formula & method & unit cell \\
\hline
Pr0.4Nd0.6Al2 & experiment & a = 8.01 Å \\
XeF3SbF6 (monoclinic) & experiment & b = 15.559 Å \\
Tb2Ba2Cu2Ti2O11 (quadruple perovskite) & experiment & a = 3.877 Å \\
Al2SiO5 (andalusite) & experiment & a = 7.79 Å, b = 7.9 Å, c = 5.55 Å \\
PbBaSrY0.7Ca0.3Cu3O7.02 (polycrystal, Pb2212, tetragonal, quenched into liquid N2) & experiment & a = 3.837 Å, c = 27.53 Å \\
Mo2N (β, tetragonal) & experiment & a = 4.204 Å \\
Sm6CdGe2S14 (polycrystal) & experiment & a = 9.979 Å, c = 5.647 Å \\
NbB (orthorhombic) & experiment & b = 8.723 Å \\
Li2FeSiO4 (P2_1/n) & experiment & c = 8.238 Å \\
MgHg (Pm-3m, B2) & experiment & a = 3.448 Å \\
FeSe2 (marcasite type (ferroselite), 298 K) & experiment & a = 4.804 Å \\
URhGa (P-62m, Fe2P type, along a) & experiment & a = 7.006 Å \\